Values from experiment

InSb (cubic) | measured | electron mass 0.014 m_e
Ge (cyclotron mass, heavy electron branch, along [111], 1 K) | measured | electron mass 0.2057 m_e
RbCl (Fm-3m, rock salt, polaron mass) | measured | electron mass 1.04 m_e
Si (transport (conductivity) mass, 298 K) | measured | electron mass 0.26 m_e
GaAs (low-field) | measured | electron mass 0.067 m_e
InSb (at Γ) | measured | electron mass 0.0137 m_e
Nb2O5 (α, oxygen-deficient, n-type) | measured | electron mass 4 m_e
Ga0.965Al0.035As (polycrystal, 1.6e+18 carriers per cm³, n-type, 300 K) | measured | electron mass 0.07 m_e
CdS (P63mc, wurtzite, transverse) | measured | electron mass 0.23 m_e
CdIn2Se4 | measured | electron mass 0.15 m_e
InP (conduction-band minimum at Gamma) | measured | electron mass 0.077 m_e
CdS | measured | electron mass 0.16 m_e
CdSb | measured | electron mass 0.15 m_e
GaAs (central valley at k=0) | measured | electron mass 0.067 m_e
InSb (isotropic, band edge, 4 K) | measured | electron mass 0.014 m_e
PbSe (Fm-3m, NaCl type, density-of-states, 300 K) | measured | electron mass 0.3 m_e
GaAs (F-43m, sphalerite, density-of-states, 0 K) | measured | electron mass 0.067 m_e
Si (300 K) | measured | electron mass 1 m_e
Si (Fd-3m, diamond, mean over crystallographic directions) | measured | electron mass 0.26 m_e
Si (diamond, transverse) | measured | electron mass 0.19 m_e
AlAs (X valley, approximate, longitudinal) | measured | electron mass 1.1 m_e
CdIn2S4 | measured | electron mass 0.18 m_e
GaN (polaron mass, along c) | measured | electron mass 0.222 m_e
ZnSe (zincblende, density-of-states) | measured | electron mass 0.17 m_e
GaN (F-43m, zincblende, band edge) | measured | electron mass 0.15 m_e
ZnS (P63mc, wurtzite, in the basal plane) | measured | electron mass 0.28 m_e
Ge (L1 valley, extrapolated to band edge, longitudinal, 20 K) | measured | electron mass 1.49 m_e
InSb (2e+17 carriers per cm³, n-type, liquid-nitrogen temperature, 77 K) | measured | electron mass 0.023 m_e
InP (cubic, 4.2 K) | measured | electron mass 0.079 m_e
Si (band curvature mass, single valley, transverse, 298 K) | measured | electron mass 0.192 m_e
GaP (n-type, cyclotron mass, B along [111]) | measured | electron mass 0.393 m_e
Hg0.71Cd0.29Te (4.8e+17 carriers per cm³, at Fermi level, degenerate n-type, 300 K) | measured | electron mass 0.036 m_e